Measured properties

Experiments find that Co (300 K) has a heat capacity of 25.3 J/(mol K).